CrO2 (powder, single-domain recording particles) by measurement -> saturation magnetisation 0.6 T
Ni (approximate value, 298 K) by measurement -> saturation magnetisation 0.6 T